composition	monoclinic angle β (lab-measured) [°]
MnSO4(H2O)2	112
NH4Pr(SO4)2(H2O)4	97.18
Li2TiO3 (ceramic, β, biphasic sample, nominal 90 mol% Li2TiO3 in Li4SiO4)	99.825
NdRb(PO3)4 (type IV)	106.16
Pr2SiO4Te (β, monoclinic)	94.307
BiCo2BP2O10	107.83
CuO (tenorite)	99.5
NaFe(H2O)6(SO4)2 (amarillite)	95.5
K4Ru(CN)6(H2O)3	90.13
Ca2Mg5Si8O22(OH)2 (tremolite, natural sample, about 10% Fe on Mg sites)	104.66
TmOOH	112.5
Zn3(AsO4)2(H2O)8 (köttigite)	105.21
Sb5O7I (6MA1 (delta))	120.1
V5S8	91.6
Sm2O3 (monoclinic)	99.96
Ni2P2O7 (α)	104.94